Experimental results

When Tc is measured, the superconducting temperature is 7.75 K.
Researchers measured HfNb and found that its superconducting temperature is 9.5 K.